## NiFe1.75Al0.25O4 (annealed)
Lab-measured results
unit cell: a = 8.31 Å

## MoSi2 (I4/mmm, C11b)
Lab-measured results
unit cell: a = 3.21 Å, c = 7.84 Å

## FeS (P63/mmc, NiAs type (B8))
Lab-measured results
unit cell: a = 3.45 Å, c = 5.81 Å

## GaAs (zincblende, 300 K)
Lab-measured results
unit cell: a = 5.65 Å

## Sc0.7Y0.3Ni2B2C (I4/mmm, 298 K)
Lab-measured results
unit cell: a = 3.48 Å, c = 10.6 Å

## TaSe2 (P63mc, 4Hc)
Lab-measured results
unit cell: a = 3.43 Å

## AlSeCl (monoclinic)
Lab-measured results
unit cell: a = 16.33 Å, b = 12.87 Å, c = 18.17 Å

## Ta2Be17 (R-3m, Th2Zn17 type)
Lab-measured results
unit cell: a = 7.39 Å, c = 10.74 Å

## Co3Ta (Pm-3m, α, Cu3Au type, metastable phase)
Lab-measured results
unit cell: a = 3.65 Å

## Na3.26Sr2.74InP4 (hexagonal, 200 K)
Lab-measured results
unit cell: a = 9.51 Å, c = 7.44 Å

## Cu2SiS3 (monoclinic)
Lab-measured results
unit cell: c = 6.27 Å

## Rb0.35Cs2.65C60 (298 K)
Lab-measured results
unit cell: a = 14.7 Å

## (NH4)2GeF6 (J1_13 type)
Lab-measured results
unit cell: a = 5.86 Å, c = 4.79 Å

## Na2FeAlF7 (orthorhombic weberite type, 298 K)
Lab-measured results
unit cell: a = 7.21 Å, b = 10.2 Å, c = 7.23 Å

## CuBr2
Lab-measured results
unit cell: a = 7.14 Å, b = 3.46 Å, c = 7.18 Å

## YFe11Ti (I4/mmm, ThMn12 type)
Lab-measured results
unit cell: c = 4.79 Å